Measured properties

Q: What linear thermal expansion coefficient has been measured for Y2O3 (273 to 2000 K)?
A: 8.9 10⁻⁶/K.

Q: What linear thermal expansion coefficient has been measured for Ni (293 K)?
A: 12.31 10⁻⁶/K.

Q: What linear thermal expansion coefficient has been measured for Pt0.826Rh0.174 (nominal 90 wt% Pt, 10 wt% Rh, 293 to 1073 K)?
A: 9 10⁻⁶/K.

Q: What linear thermal expansion coefficient has been measured for Re0.248W0.752 (25 wt% Re, well-annealed, provisional values, 1800 K)?
A: 7.2 10⁻⁶/K.

Task: give the experimental result for SiO2 (amorphous, melt-cast glass, mean over range, 73 to 373 K).
Answer: linear thermal expansion coefficient 0.5 10⁻⁶/K

Task: give the experimental result for Cu2Se (orthorhombic, phase coexisting with AgCuSe in Ag0.4Cu1.6Se crystal, along a, 295 to 373 K).
Answer: linear thermal expansion coefficient 6.043 10⁻⁶/K

Task: give the experimental result for BaTiO3 (393 to 453 K).
Answer: linear thermal expansion coefficient 13 10⁻⁶/K

Task: give the experimental result for BaTiO3 (ceramic, cubic, above Tc).
Answer: linear thermal expansion coefficient 9.8 10⁻⁶/K

Q: What linear thermal expansion coefficient has been measured for LiNbO3 (mean linear coefficient, 1073 to 1273 K)?
A: 15 10⁻⁶/K.

Task: give the experimental result for TaC.
Answer: linear thermal expansion coefficient 6.46 10⁻⁶/K

Q: What linear thermal expansion coefficient has been measured for LiH (Fm-3m, NaCl type, natural Li, 77 to 300 K)?
A: 21.4 10⁻⁶/K.

Q: What linear thermal expansion coefficient has been measured for SiC (β, whisker, along fiber axis, 500 to 1000 K)?
A: 4.3 10⁻⁶/K.